Reported measurements

composition & method & zone-centre TO phonon [cm⁻¹] \\
\hline
BaO (Fm-3m, rocksalt) & experiment & 155 \\
Ge (bulk crystalline Ge, Ge-Ge Raman mode) & experiment & 300.2 \\
C (Fd-3m, polycrystal, diamond, laser-cut surface of polycrystalline diamond compact layer) & experiment & 1331.6 \\
AlAs (300 K) & experiment & 364 \\
CaF2 & experiment & 261 \\
TlCl (298 K) & experiment & 63.7 \\
UO2 (Fm-3m, fluorite, infrared-active F1u mode) & experiment & 283 \\
GaSb & experiment & 226 \\
C (Fd-3m, film, diamond, CVD film) & experiment & 1331 \\
SiC (F-43m, film, 3C, epitaxial film on Si, under about 0.3 GPa residual tensile stress) & experiment & 787.87 \\
GaSb (300 K) & experiment & 231 \\
C (Fd-3m, diamond, degenerate with LO) & experiment & 1331 \\